Experimental results

Q: What defect level above the valence band has been measured for GaAs (hole trap in semi-insulating bulk or VPE material, tentative assignment, for Mn)?
A: 0.109 eV.

Task: give the experimental result for Ge (acceptor, A- state, for Co).
Answer: defect level above the valence band 0.25 eV

Task: give the experimental result for Ge (double acceptor, first ionization level, for Co).
Answer: defect level above the valence band 0.25 eV

Task: give the experimental result for C (Fd-3m, diamond, acceptor, acceptor density 2e16 cm-3, for B, 200 to 400 K).
Answer: defect level above the valence band 0.37 eV

Task: give the experimental result for C (diamond, acceptor, for B).
Answer: defect level above the valence band 0.36 eV

Q: What defect level above the valence band has been measured for Si (donor (0/+), interstitial Fe paired with B, for Fe-B pair)?
A: 0.1 eV.

Task: give the experimental result for Ge (acceptor, A- state, for Ni).
Answer: defect level above the valence band 0.23 eV

Task: give the experimental result for CdTe (acceptor, for Cd vacancy complex).
Answer: defect level above the valence band 0.15 eV

Task: give the experimental result for Si (acceptor, for Ba).
Answer: defect level above the valence band 0.5 eV

Task: give the experimental result for Si (donor (0/+), interstitial Cr paired with B, for Cr-B pair).
Answer: defect level above the valence band 0.28 eV

Q: What defect level above the valence band has been measured for GaAs (acceptor, neutral Mn2+(d5)+hole, for Mn)?
A: 0.11232 eV.

Task: give the experimental result for Ge (substitutional, acceptor, upper of two levels, for Au).
Answer: defect level above the valence band 0.5 eV

Task: give the experimental result for Ga2O3 (β, Mg-doped insulating crystal, for Mg).
Answer: defect level above the valence band 1.06 eV

Q: What defect level above the valence band has been measured for Ge (acceptor, for Ni)?
A: 0.25 eV.

Task: give the experimental result for Si (donor, charge transition 0/+, for divacancy).
Answer: defect level above the valence band 0.21 eV

Q: What defect level above the valence band has been measured for GaAs (HL3 level, thermal emission activation energy, for Fe)?
A: 0.59 eV.

Task: give the experimental result for Si (hole trap, for Fe-divacancy complex).
Answer: defect level above the valence band 0.34 eV

Task: give the experimental result for Si (acceptor, for Ga).
Answer: defect level above the valence band 0.068 eV

Q: What defect level above the valence band has been measured for SiC (P63mc, 6H, acceptor, one of several levels listed, for Ga)?
A: 0.317 eV.

Task: give the experimental result for Si (double acceptor, second level, for Zn).
Answer: defect level above the valence band 0.55 eV

Task: give the experimental result for Ge (charge transition (-/0), approximate, tentative, for vacancy).
Answer: defect level above the valence band 0.2 eV

Task: give the experimental result for CdTe (acceptor, for Cd vacancy).
Answer: defect level above the valence band 0.067 eV

Q: What defect level above the valence band has been measured for Si (acceptor, thermal ionization energy, for B)?
A: 0.045 eV.

Task: give the experimental result for Si (donor, pair axis <100>, for Fe-In pair).
Answer: defect level above the valence band 0.15 eV